Reported measurements

Measurements on Si3N4 (amorphous, film, coating labelled SiN, 298 K) yield a nanoindentation hardness of 13.71 GPa.

Measurements on Bi3Se2Te (film, 200 nm PLD film grown at 2.0e-1 Torr He, nanocrystalline) yield a nanoindentation hardness of 3.2 GPa.

By experiment, one obtains for CuAl2 (polycrystal, θ, 500 mN load) a nanoindentation hardness of 5.33 GPa.

By experiment, one obtains for CrN (film) a nanoindentation hardness of 25 GPa.

Measurements on Al10.4Cr10.4Ta10.4Ti10.4Zr10.4N48 (Fm-3m, film, NaCl type fcc, deposited at -100 V bias) yield a nanoindentation hardness of 30 GPa.

By experiment, one obtains for Ni3Sn4 a nanoindentation hardness of 5 GPa.

Measurements on Fe3O4 ((100) face, magnetite, contact depth above 20 nm, in air, mechanically polished natural crystal) yield a nanoindentation hardness of 10.2 GPa.

By experiment, one obtains for Ni83.5Co10.8Cu5.7 (film, electrodeposited, nanocrystalline, grain size about 25 nm) a nanoindentation hardness of 7.2 GPa.

By experiment, one obtains for B0.013C0.40H0.587 (amorphous, film, anode-mounted plasma-deposited a-B:C:H) a nanoindentation hardness of 0.69 GPa.

By experiment, one obtains for C (amorphous, film, diamond-like carbon, vacuum-arc deposited, 100 V pulsed bias) a nanoindentation hardness of 68 GPa.

By experiment, one obtains for ZrC (film, pulsed laser deposited single layer) a nanoindentation hardness of 27.6 GPa.

By experiment, one obtains for Al (film, evaporated, 1 um film on Si, 298 K) a nanoindentation hardness of 0.83 GPa.